compound	work function (experimental) [eV]
GaAs ((100) face, p-type, Be-doped 1e18 cm-3, Ga-rich c(8x2) surface, 100 K)	5.2
Nb (polycrystal, from positive/negative ion current ratio, 2025 K)	3.8
ReO3 (film, polycrystalline)	6.8
Si	4.7